Reported measurements

According to lab measurements, Cu0.7Zn0.3 (brass, 30 Zn 70 Cu, 295 K) has a resistivity of 7.2 μΩ cm. According to lab measurements, Ca60Al40 (amorphous, metallic glass) has a resistivity of 330 μΩ cm. In the laboratory, Pt (film, 60 nm epitaxial film on KTaO3 (111), MOCVD) shows a resistivity of 12 μΩ cm. In the laboratory, Dy (P63/mmc, hcp, 298 K) shows a resistivity of 92.6 μΩ cm. According to lab measurements, Tb (hcp) has a resistivity of 111 μΩ cm. According to lab measurements, Al (99.99+% pure, 293 K) has a resistivity of 2.655 μΩ cm. According to lab measurements, Ni0.9Cr0.1 (solid solution, 10 at.% solute, 273 K) has a resistivity of 62.2 μΩ cm. In the laboratory, Pt0.826Rh0.174 (10 wt% Rh alloy, 1173 K) shows a resistivity of 44.4 μΩ cm. According to lab measurements, TiC (Fm-3m, NaCl type) has a resistivity of 60 μΩ cm. According to lab measurements, Ni (Fm-3m, fcc, 673 K) has a resistivity of 30.6 μΩ cm. In the laboratory, Ni (273 to 373 K) shows a resistivity of 8 μΩ cm. According to lab measurements, W (bcc, 1000 K) has a resistivity of 24.3 μΩ cm. In the laboratory, Bi2Sr2CaCu2O8 (film, Tc about 85 K, in the basal plane, 300 K) shows a resistivity of 490 μΩ cm. According to lab measurements, Cd2Re2O7 (Fd-3m, pyrochlore, nominal, oxygen content 7-x, 300 K) has a resistivity of 2000 μΩ cm. According to lab measurements, Zn (commercially pure, 293 K) has a resistivity of 5.96 μΩ cm. In the laboratory, Pt0.826Rh0.174 (alloy wire, composition converted from percent taken as weight, 293 K) shows a resistivity of 19 μΩ cm. According to lab measurements, K (Im-3m, bcc, ideal resistivity, impurity part subtracted, 273.15 K) has a resistivity of 6.3 μΩ cm. In the laboratory, HfB2 (1300 K) shows a resistivity of 46 μΩ cm. According to lab measurements, Ag0.2972Pd0.7028 (350 K) has a resistivity of 41.3 μΩ cm. According to lab measurements, CuTi2S4 (Fd-3m, spinel, 298 K) has a resistivity of 400 μΩ cm. In the laboratory, BaMoO3 (300 K) shows a resistivity of 2000 μΩ cm. In the laboratory, Fe (99.95 wt% commercial-purity iron) shows a resistivity of 10 μΩ cm. In the laboratory, Ni0.76Al0.24 (Pm-3m, L1_2, smoothed values, 300 K) shows a resistivity of 51.3 μΩ cm. According to lab measurements, As (R-3m, α, 273 K) has a resistivity of 26 μΩ cm.